compound	optical gap (lab-measured) [eV]
CuInSe2 (film, Cu-poor solar cell absorber, 21-23 at.% Cu, EQE edge fit)	0.99
TiO2 (amorphous, film, indirect Tauc fit, spin-coated, as deposited, porous, Tauc plot)	3.74
SiO2 (amorphous, approximate absorption edge, 298 K)	9.0
In4Sn3O12 (film, rough estimate from transmission spectrum, degenerate n-type sputtered film, optical transmission)	3.5
As2Se3 (amorphous, film, obliquely deposited, before annealing, fit exponent n = 0.73, optical absorption)	1.9
SnS (film, orthorhombic, polycrystalline, p-type, chemical solution deposited)	1.28
SnO2 (film, direct-transition plot, RF sputtered, Ar:O2 flow 4:6, Tauc plot)	3.8
SnO2 (P42/mnm, film, cassiterite, direct, F-doped)	4.0
HfO2 (approximate)	5.7
VO2 (film, monoclinic, approximate, lower of two gaps, indirect-allowed transitions assumed, Tauc plot extrapolation)	0.5
CdS (film, hexagonal, annealed 1 h in air at 200 C, transmittance derivative maximum)	2.59
Si (amorphous, film, sputtered without hydrogen, deposited at or below 200 C, lowered by defect tail, Tauc plot)	1.2
Bi2CrO6 (powder, direct, microwave-synthesised nanosheet-assembled powder, UV-vis DRS Tauc plot)	2.05
Nb2O5	3.4
TiO2 (I41/amd, film, anatase, indirect, deposited at 300 °C, undoped, optical transmission and reflection)	3.43
Si (amorphous, film, hydrogenated, 8% H2, glow discharge in silane)	1.67